formula, source, reflectance [%]
"PbS (at 546 nm, galena)", measured, 43
"CuFe2S3 (Pnma, at 580 nm, cubanite, R2, polished section)", measured, 42
"CuAsS (Pna21, at 580 nm, lautite, R1, lower polarised reflectance)", measured, 30
"Cu (film, at 400 nm, normal incidence, mirror coating)", measured, 48
"Cu3As (I-43d, at 700 nm, domeykite)", measured, 54
"Cr (film, at 900 nm, normal incidence, mirror coating)", measured, 61
"PbS (Fm-3m, at 540 nm, galena)", measured, 42
"Ag (film, at 650 nm, chemically deposited)", measured, 94